Experimental results

compound, source, elastic constant C16 [GPa]
PbMoO4, experimental, -16